Laboratory data

| composition | Curie temperature [K], experimental |
|---|---|
| Fe0.04Pd0.96 (hydrogen-free) | 106 |
| La0.7Sr0.3MnO3 (R-3c, polycrystal) | 369 |